Laboratory data

Experiment gives MoS2 a Debye temperature of 290 K.
Experiment gives Pt a Debye temperature of 225 K.
Experiment gives Fe (measured at about half the Debye temperature) a Debye temperature of 467 K.
Experiments find that Na (fit to specific heat near half the Debye temperature, calorimetric) has a Debye temperature of 159 K.
Experiment gives RbI (for T near half the Debye temperature, calorimetric) a Debye temperature of 115 K.
Experiments find that S (from T-cubed law below 20 K, calorimetric) has a Debye temperature of 174 K.
Experiments find that NbN0.63C0.27 (Fm-3m, B1, computed per mole of metal atoms, not per mole of all atoms, calorimetric) has a Debye temperature of 371 K.
Experiments find that SmS (Fm-3m, NaCl type, from lattice specific heat after subtracting calculated 4f Schottky part, calorimetric, 100 K) has a Debye temperature of 269 K.
Experiments find that W (calorimetric) has a Debye temperature of 310 K.
Experiments find that K (T = 0 limit, fixed volume, electronic part subtracted, calorimetric, 0 K) has a Debye temperature of 90.6 K.
Experiment gives Mg0.4Fe1.6SiO4 (Pnma, olivine (α), mean over 350-700 K, from heat capacity, calorimetric, 350 to 700 K) a Debye temperature of 720 K.
Experiment gives PbMoO4 (I41/a, elastic) a Debye temperature of 190 K.